composition	diffusion prefactor D0 (experimental) [cm²/s]
Au0.495Cd0.505 (for Au, 713 to 823 K)	0.12
GaAs (vacancy-assisted, for Cr, 1073 K)	4000
Si (for Au)	0.28
Zn0.998Cu0.002 (for Zn, along c)	0.021
Ni(OH)2 (lattice diffusion, exchange with aqueous NiCl2, for Ni, 298 to 368 K)	2.5e-13
Co0.8976Mn0.1024 (polycrystal, for Mn, 1176 to 1421 K)	1.4
Ti (Im-3m, β, dilute, for Mn, 1198 to 1483 K)	0.0061
Al2O3 (tritium, for H, 873 to 1273 K)	3.3
Cu (for O, 1073 to 1273 K)	0.024
Ni (1 at% Ti, for Ti)	0.86
Mg (for Sb, in the basal plane, 781 to 896 K)	3.3
In0.44Pd0.56 (polycrystal, for In, 1039 to 1473 K)	0.14
CdF2 (vacancy mechanism, for F, 543 to 913 K)	1e-06
VH0.3 (powder, α, for H)	0.00068
ZnTe (fast component, for Li, 673 to 973 K)	0.00017
Hf (P63/mmc, α, hcp, for Hf, in the basal plane)	0.28